composition, source, bond length [Å]
"(ClS)2N(MoCl5(NSCl)) (P21/c, Cl(4), cis to N in anion, for Mo-Cl)", lab-measured, 2.348
"CeFe4Sb12 (Im-3, filled skutterudite, cage centre to cage border distance, for Ce-Sb)", lab-measured, 3.39
"Lu3Al5O12 (Ia-3d, garnet, tetrahedral site, for Al-O)", lab-measured, 1.76
"RbMnBr3 (P63/mmc, CsNiCl3 type, approximate value, for Mn-Br)", lab-measured, 2.64
"MnF3 (shortest of three Mn-F distances, for Mn-F)", lab-measured, 1.79
"GaP (tetrahedral structure, zinc blende or wurtzite, for Ga-P)", lab-measured, 2.36
"YFe2 (Fd-3m, C15 Laves, for Fe-Fe)", lab-measured, 2.6
"Y0.6Pr0.4Ba2Cu3O7 (orthorhombic, Cu(2)-O(3) bond, for Cu-O)", lab-measured, 1.9712